formula & method & cohesive energy [kcal/mol] \\
\hline
InAs (atomization energy per formula unit) & experiment & 131.5 \\
Cr (heat of atomisation) & experiment & 95 \\